Ti3AlC2 | experimental | shear modulus 124 GPa
Ca (Fm-3m, α (A1), 298 K) | experimental | shear modulus 7.9 GPa
NaI (polycrystal, cubic, polycrystal average from single-crystal data, 293 K) | experimental | shear modulus 8.5 GPa
NbC0.97 (polycrystal, hot-pressed, adjusted to zero porosity, 298 K) | experimental | shear modulus 214 GPa